Measured properties

Q: What unit cell has been measured for Cu0.2Zn0.8Al2O4 (Fd-3m, powder, spinel)?
A: a = 8.09 Å.